Laboratory data

[measured] Zr4Re2N (Fd-3m, eta (filled Ti2Ni type)): unit cell = a = 12.32 Å
[measured] B4C (polycrystal, hexagonal axes, slightly boron-rich): unit cell = a = 5.61 Å, c = 12 Å
[measured] TiO2 (I41/amd, film, anatase, anodized Ti foil, annealed at 723 K): unit cell = a = 3.77 Å, c = 9.48 Å
[measured] CuSc3Sn3Se11 (cubic): unit cell = a = 10.883 Å
[measured] Si (Fd-3m, diamond, 1573 K): unit cell = a = 5.455 Å
[measured] Ti: unit cell = a = 2.951 Å, c = 4.695 Å
[measured] Ga3Ho (R-3m, γ, Al3Ho type): unit cell = a = 6.078 Å, c = 35.29 Å
[measured] PrBa2Cu2.85Fe0.15O7 (ceramic, oxygen content 7-δ): unit cell = a = 3.911 Å, b = 3.913 Å, c = 11.739 Å